{"formula": "Na (bcc)", "source": "measured", "linear thermal expansion coefficient [10⁻⁶/K]": 68.93}
{"formula": "ZrSi2 (orthorhombic)", "source": "measured", "linear thermal expansion coefficient [10⁻⁶/K]": 8.3}
{"formula": "ZrC (298 K)", "source": "measured", "linear thermal expansion coefficient [10⁻⁶/K]": 6.95}
{"formula": "S (orthorhombic, along b, 298 K)", "source": "measured", "linear thermal expansion coefficient [10⁻⁶/K]": 86}
{"formula": "Se (hexagonal (grey, metallic), in the basal plane, 288 to 333 K)", "source": "measured", "linear thermal expansion coefficient [10⁻⁶/K]": 74.09}
{"formula": "Ca0.8Sr0.2Zr4P6O24 (ceramic, sintered at 1673 K for 1 h after drying, 293 to 1073 K)", "source": "measured", "linear thermal expansion coefficient [10⁻⁶/K]": 0.39}
{"formula": "Ge (Fd-3m, diamond, 297 K)", "source": "measured", "linear thermal expansion coefficient [10⁻⁶/K]": 5.6}
{"formula": "Al2O3 (α, 773 K)", "source": "measured", "linear thermal expansion coefficient [10⁻⁶/K]": 7.6}
{"formula": "Dy (along c, 400 K)", "source": "measured", "linear thermal expansion coefficient [10⁻⁶/K]": 16.5}
{"formula": "Al (polycrystal, hard-drawn)", "source": "measured", "linear thermal expansion coefficient [10⁻⁶/K]": 23}
{"formula": "Ta (1100 K)", "source": "measured", "linear thermal expansion coefficient [10⁻⁶/K]": 7.29}
{"formula": "Cu (99.95% pure)", "source": "measured", "linear thermal expansion coefficient [10⁻⁶/K]": 16.5}
{"formula": "Ca6Al2(SO4)3(OH)12(H2O)26 (ettringite, along c)", "source": "measured", "linear thermal expansion coefficient [10⁻⁶/K]": 22}
{"formula": "SiC (ceramic, hot pressed with 2% alumina, about 1% porosity, 298 to 1523 K)", "source": "measured", "linear thermal expansion coefficient [10⁻⁶/K]": 4.73}
{"formula": "SrTiO3 (mean, 298 to 1273 K)", "source": "measured", "linear thermal expansion coefficient [10⁻⁶/K]": 9.4}
{"formula": "ZrC (mean from room temperature to an upper limit between 540 and 980 C)", "source": "measured", "linear thermal expansion coefficient [10⁻⁶/K]": 7}
{"formula": "Sb (mean from 0 °C, along c, 273.15 to 473.15 K)", "source": "measured", "linear thermal expansion coefficient [10⁻⁶/K]": 19}
{"formula": "La0.3Sr0.7Co0.8Fe0.2O3 (perovskite, oxygen-deficient (3-delta))", "source": "measured", "linear thermal expansion coefficient [10⁻⁶/K]": 21}
{"formula": "Cr (Im-3m, bcc)", "source": "measured", "linear thermal expansion coefficient [10⁻⁶/K]": 6.5}
{"formula": "Si3N4 (α, mean value)", "source": "measured", "linear thermal expansion coefficient [10⁻⁶/K]": 3}
{"formula": "PrBa0.9Ca0.1CoCuO5 (P4/mmm, ceramic, tetragonal double perovskite, oxygen content 5+delta, delta not stated; mean value in air-sintered sample, 298 to 1173 K)", "source": "measured", "linear thermal expansion coefficient [10⁻⁶/K]": 16.7}
{"formula": "Ni (Fm-3m, A1, 273 to 373 K)", "source": "measured", "linear thermal expansion coefficient [10⁻⁶/K]": 12.5}
{"formula": "TlCl (Pm-3m, CsCl type)", "source": "measured", "linear thermal expansion coefficient [10⁻⁶/K]": 56}
{"formula": "Cr2O3 (powder, 323 to 723 K)", "source": "measured", "linear thermal expansion coefficient [10⁻⁶/K]": 7.21}
{"formula": "Tl (polycrystal, 273 to 373 K)", "source": "measured", "linear thermal expansion coefficient [10⁻⁶/K]": 29.2}
{"formula": "Al6Si2O13 (3:2 mullite)", "source": "measured", "linear thermal expansion coefficient [10⁻⁶/K]": 4.5}
{"formula": "LiCl (Fm-3m, NaCl structure, 288 K)", "source": "measured", "linear thermal expansion coefficient [10⁻⁶/K]": 44.7}
{"formula": "Cu (mean over range, 273 to 473 K)", "source": "measured", "linear thermal expansion coefficient [10⁻⁶/K]": 16.9}
{"formula": "HfW2O8 (isotropic, below 1050 K)", "source": "measured", "linear thermal expansion coefficient [10⁻⁶/K]": -8.7}
{"formula": "Cr (film, evaporated film, 300 K)", "source": "measured", "linear thermal expansion coefficient [10⁻⁶/K]": 5}
{"formula": "BN (ceramic, pressed ceramic, specific gravity 2.09-2.18, along parallel to pressing direction, 298 to 1273 K)", "source": "measured", "linear thermal expansion coefficient [10⁻⁶/K]": 4.19}
{"formula": "Ho5Co6Sn18 (I41/acd, polycrystal, Tb5Rh6Sn18 type, along c, 295 to 318 K)", "source": "measured", "linear thermal expansion coefficient [10⁻⁶/K]": 14.1}